compound, source, activation energy of diffusion [kcal/mol]
"Ti (β, chemical diffusion, 0-10 at.% Mo, for Mo, 1173 to 1573 K)", measured, 33.1
"Co0.726Ni0.274 (for Co, 1436 to 1666 K)", measured, 64.6
"Fe (γ, for Fe, 1337 to 1668 K)", measured, 64.5
"Mg2SiO4 (forsterite, for Mg)", measured, 106
"Fe3O4 (polycrystal, for Fe, 1023 to 1273 K)", measured, 55
"CoFe (Pm-3m, polycrystal, CsCl, for Co, 928 to 995 K)", measured, 133
"Co (α, chemical diffusion, 5 atm H2, for H, 673 to 823 K)", measured, 11.8
"Ti (polycrystal, β, high-activation-energy term of two-exponential fit, for Co, 1183 to 1923 K)", measured, 61.3